Laboratory data

formula	reflectance (experimental) [%]
Cu6As (P63/mmc, at 540 nm, algodonite)	62.8
Fe3O4 (at 650 nm, magnetite)	21.1